Table 2. Band gap of some solids
Material	E_g (eV)
tin(II) oxide	0.7
barium chromate (BaCrO4)	2.63